Task: give the experimental result for NaFe3(SO4)2(OH)6 (R-3m, at 589 nm, natrojarosite, in the basal plane).
Answer: refractive index 1.832

Q: What refractive index has been measured for Na3PO4(H2O2)4(H2O)2 (at 589 nm, greatest principal value)?
A: 1.487.

Task: give the experimental result for Ca5H2(AsO4)4(H2O)9 (at 589 nm, guerinite, greatest principal value).
Answer: refractive index 1.584

Q: What refractive index has been measured for ZrSiO4 (zircon, in the basal plane)?
A: 1.961.

Task: give the experimental result for WO3 (film, at 550 nm, sputtered at -150 V substrate bias, weakly crystalline).
Answer: refractive index 2.27

Task: give the experimental result for SrF2 (film, at 600 nm, e-beam evaporated).
Answer: refractive index 1.46

Task: give the experimental result for BaS (at 589 nm, cubic, 298 K).
Answer: refractive index 2.155

Q: What refractive index has been measured for ZnPu(NO3)6(H2O)8 (at 589 nm, middle principal value)?
A: 1.568.